Experimental results

## XeF5RuF6 (Pnma)
Experimental results
density: 3.79 g/cm³

## Eu2GeS4 (β, monoclinic, calculated from X-ray cell, 380 K)
Experimental results
density: 4.878 g/cm³

## Ca3(PO4)2 (288 to 298 K)
Experimental results
density: 3.14 g/cm³

## Ca2MgSi2O7 (åkermanite)
Experimental results
density: 2.94 g/cm³